MgO (298 K) was studied experimentally, and its heat capacity equals 37 J/(mol K).

As measured, SrCO3 (strontianite) is found to have a heat capacity of 90 J/(mol K).

As measured, CaCl2(H2O)2 (298 K) is found to have a heat capacity of 172 J/(mol K).

As measured, Zr (α, hcp, 298 K) is found to have a heat capacity of 25 J/(mol K).

As measured, Cu (oxygen-free electronic grade, 298 K) is found to have a heat capacity of 24 J/(mol K).

As measured, CsI (298 K) is found to have a heat capacity of 52 J/(mol K).

As measured, Cr (298 K) is found to have a heat capacity of 23 J/(mol K).

Cu (oxygen-free, 99.95% Cu) was studied experimentally, and its heat capacity equals 24 J/(mol K).

ZrF4 was studied experimentally, and its heat capacity equals 103 J/(mol K).

K2SO4 (Pnma, α (arcanite), orthorhombic, 298.15 K) was studied experimentally, and its heat capacity equals 131 J/(mol K).

SiO2 (quartz, approximate value, temperature nominal, 273 K) was studied experimentally, and its heat capacity equals 45 J/(mol K).

MgSiO3 (sample contained 5.6% Mg2SiO4; corrected for free silica, 295.3 K) was studied experimentally, and its heat capacity equals 81 J/(mol K).

Mg (298.15 K) was studied experimentally, and its heat capacity equals 25 J/(mol K).

As measured, SiO2 (cristobalite, 297.2 K) is found to have a heat capacity of 44 J/(mol K).

Be (mean over 0-100 C, 273 to 373 K) was studied experimentally, and its heat capacity equals 17 J/(mol K).

As measured, ZrC (298 K) is found to have a heat capacity of 38 J/(mol K).

B (300 K) was studied experimentally, and its heat capacity equals 11 J/(mol K).

Tb (P63/mmc, hcp) was studied experimentally, and its heat capacity equals 27 J/(mol K).

As measured, W (Im-3m, bcc, 298.15 K) is found to have a heat capacity of 24 J/(mol K).

As measured, C (graphite, 298.15 K) is found to have a heat capacity of 8.5 J/(mol K).

As measured, Ni (polycrystal, commercial purity, 99.6% Ni, wrought, 298 K) is found to have a heat capacity of 27 J/(mol K).

GaAs (zincblende, 298 K) was studied experimentally, and its heat capacity equals 50 J/(mol K).

As measured, InSe (298.15 K) is found to have a heat capacity of 50 J/(mol K).

As measured, CaO (Fm-3m, B1, 298.15 K) is found to have a heat capacity of 42 J/(mol K).

AlAs (listed as cv, 300 K) was studied experimentally, and its heat capacity equals 47 J/(mol K).

As measured, Rb2U4O13 (slightly extrapolated from fit to enthalpy increments above 298 K, 298.15 K) is found to have a heat capacity of 420 J/(mol K).

As measured, Fe3O4 (298 K) is found to have a heat capacity of 152 J/(mol K).

S (monoclinic, 273 to 325 K) was studied experimentally, and its heat capacity equals 24 J/(mol K).

As measured, Al2Cl6 (298.15 K) is found to have a heat capacity of 178 J/(mol K).

As measured, PdO (298 K) is found to have a heat capacity of 31 J/(mol K).

As measured, FeAs2 (löllingite, natural mineral) is found to have a heat capacity of 74 J/(mol K).

As measured, TaC (cubic) is found to have a heat capacity of 37 J/(mol K).